Ba8Ni3.1Si42.9 (clathrate type-I, calorimetric) by measurement -> Debye temperature 424 K
Ag (fcc) by measurement -> Debye temperature 215 K
U (measured at about half the Debye temperature) by measurement -> Debye temperature 207 K
FeSi2 (Cmce, beta, from Mössbauer f-factor, 300-850 K) by measurement -> Debye temperature 618 K
Ba8Ni3Si43 (Pm-3n, clathrate type-I, diffraction) by measurement -> Debye temperature 511 K
AlN (P63mc, wurtzite, calorimetric, 0 K) by measurement -> Debye temperature 950 K
Zn (hexagonal, approximate) by measurement -> Debye temperature 310 K
GaAs (F-43m, zincblende, elastic) by measurement -> Debye temperature 346 K
Ni (from measurements near half the Debye temperature) by measurement -> Debye temperature 440 K
Zn (high-temperature value, from about a third of theta to theta, resistivity) by measurement -> Debye temperature 175 K
Fe (Im-3m, bcc, from specific heat between θ/2 and θ, calorimetric) by measurement -> Debye temperature 400 K
CsBr (Pm-3m) by measurement -> Debye temperature 145 K
Fe90Zr10 (amorphous, calorimetric) by measurement -> Debye temperature 318 K
Fe (fit where heat capacity is half the Dulong-Petit value, calorimetric) by measurement -> Debye temperature 420 K
Nb (Im-3m, bcc) by measurement -> Debye temperature 276 K
I (Debye-function fit to heat capacity data, calorimetric) by measurement -> Debye temperature 106 K